formula	shear modulus (experimental) [GPa]
Zr0.87Ce0.13O2 (P42/nmc, ceramic, tetragonal, 95% dense)	64.47
Mg2SiO4 (Pnma, polycrystal, forsterite, 298 K)	81
Ni (Fm-3m, fcc)	75.842
Ho (0 K)	27.9
W (resolved on {110}<1-11>, 1/(4 S1313) from elastic compliances, along [1-11], 298 K)	150
TiAl (relaxed, resolved on {111}<11-2> slip system)	58.5
MgSiO3 (perovskite, isotropic aggregate value)	184
Be	152.4